Reported measurements

composition & method & unit cell \\
\hline
OsO2 (P42/mnm, rutile type) & experiment & a = 4.503 Å, c = 3.184 Å \\
Fe2(SO4)2O(H2O)8 (hohmannite) & experiment & a = 9.148 Å, b = 10.922 Å, c = 7.183 Å \\
CoFe2O4 (Fd-3m, ceramic, spinel) & experiment & a = 8.385 Å \\
Nb0.9W0.1Se2 (P63/mmc, 2Ha-NbS2 type) & experiment & a = 3.426 Å, c = 12.582 Å \\
KNbO2F (powder, cubic) & experiment & a = 4.01 Å \\
HoCo12B6 (R-3m, SrNi12B6 type, 298 K) & experiment & c = 7.439 Å \\
CuCl (cubic spinel-type, new form from slow evaporation in high vacuum) & experiment & a = 8.265 Å \\
MgDy4S7 (Y5S7 type) & experiment & a = 12.67 Å, b = 3.8 Å, c = 11.45 Å \\
YS (Fm-3m, NaCl structure) & experiment & a = 5.5 Å \\
Rb10Zn4Sn4S17 (cubic) & experiment & a = 10.186 Å \\
Mo2O0.4N1.2 (powder, cubic γ-Mo2N type) & experiment & a = 4.2 Å \\
PbAgSbS3 (freieslebenite) & experiment & a = 7.53 Å, b = 12.79 Å, c = 5.95 Å \\
TiAu2 & experiment & c = 8.514 Å \\
KIO3 (E2_1 (perovskite type)) & experiment & a = 4.47 Å \\
Tl (P63/mmc, hcp, form stable below 230 C) & experiment & a = 3.45 Å, c = 5.514 Å \\
ZrSiO4 (I41/a, scheelite, quenched from high pressure) & experiment & a = 4.734 Å, c = 10.481 Å \\